Laboratory data

compound & method & Debye temperature [K] \\
\hline
Zr0.92Y0.08O1.96 (approximate literature value) & experiment & 510 \\
Hf (calorimetric, 298 K) & experiment & 213 \\